Measured properties

[measured] KNaThF6 (P-3): density = 4.985 g/cm³
[measured] NiSe (makinenite (γ)): density = 7.23 g/cm³
[measured] LiIn(WO4)2 (X-ray density): density = 7.42 g/cm³
[measured] KCu2(CN)3(H2O) (P21/c, X-ray density): density = 2.359 g/cm³
[measured] PbO2 (Pbcn, α (columbite)): density = 9.8 g/cm³
[measured] CuCN (monoclinic): density = 2.92 g/cm³
[measured] Bi(NO3)3(H2O)5 (298 K): density = 2.8 g/cm³
[measured] GaBr3 (orthorhombic, 298 K): density = 3.69 g/cm³
[measured] Mg2SiO4 (forsterite, synthetic, grown with potassium hydroxide added): density = 3.237 g/cm³
[measured] Tb2S3 (cubic, 298 K): density = 6.35 g/cm³
[measured] Be3Al2Si6O18 (P6/mcc, beryl, natural emerald variety): density = 2.71 g/cm³
[measured] Sn (293 K): density = 7.285 g/cm³
[measured] PuO2F2 (rhombohedral): density = 6.5 g/cm³
[measured] KB5O8(H2O)4: density = 1.74 g/cm³
[measured] CaAl2Si7O18(H2O)6 (heulandite): density = 2.22 g/cm³
[measured] Co (α (cubic)): density = 8.789 g/cm³
[measured] Cu2GeS3 (α, tetragonal, calculated from X-ray cell): density = 4.43 g/cm³
[measured] Zr2S3: density = 4.62 g/cm³
[measured] Lu2PbSe4 (orthorhombic, calculated from X-ray cell): density = 7.8206 g/cm³
[measured] Ru(NH3)6Cl2 (Fm-3m): density = 1.8 g/cm³
[measured] Pa (α, 298 K): density = 15.37 g/cm³
[measured] Cu50Zr50 (amorphous): density = 7.3 g/cm³
[measured] W (cubic, 293 K): density = 19.35 g/cm³
[measured] Na2Ca2Al6Si9O30(H2O)8 (mesolite): density = 2.258 g/cm³